Values from experiment

Researchers measured Cu and found that its work function is 4.5 eV.
When Li (Im-3m, bcc (A2)) is measured, the work function is 2.69 eV.
When W ((922) face, recrystallized drawn wire, 298 K) is measured, the work function is 4.34 eV.
When CuO (tenorite) is measured, the work function is 5.3 eV.
When Tc (polycrystal) is measured, the work function is 4.88 eV.
Researchers measured Ba (average value) and found that its work function is 2.51 eV.
When W ((012) face) is measured, the work function is 4.34 eV.
When In (film, deposited at 77 K, annealed) is measured, the work function is 4.08 eV.